When Bi3TiNbO9 (Aurivillius) is measured, the ferroelectric Curie temperature is 940 °C. Researchers measured KNO3 (γ (phase III), on cooling from calcite phase, approximate) and found that its ferroelectric Curie temperature is 124 °C. Researchers measured Pb3ZnNb2O9 (perovskite) and found that its ferroelectric Curie temperature is 140 °C. Researchers measured K0.45Na0.55NbO3 (ceramic, orthorhombic perovskite, undoped) and found that its ferroelectric Curie temperature is 419 °C. Researchers measured Bi0.42Pb0.58Sc0.42Ti0.58O3 (perovskite) and found that its ferroelectric Curie temperature is 410 °C. When K4Sr2W2Nb8O30 (tungsten-bronze type, ferroelectricity marked uncertain) is measured, the ferroelectric Curie temperature is 65 °C. Researchers measured PbTiO3 (tetragonal perovskite, approximate) and found that its ferroelectric Curie temperature is 490 °C. Researchers measured BaTiO3 (ceramic, approximate value) and found that its ferroelectric Curie temperature is 116 °C. Researchers measured Ba0.5Sr0.5Nb2O6 (on cooling) and found that its ferroelectric Curie temperature is 118 °C. Researchers measured Ca2B6O11(H2O)5 (colemanite, approximate) and found that its ferroelectric Curie temperature is -7 °C. When Ba0.7Bi0.15Na0.15TiO3 (ceramic) is measured, the ferroelectric Curie temperature is 112 °C. Researchers measured LiNbO3 (approximate) and found that its ferroelectric Curie temperature is 1190 °C.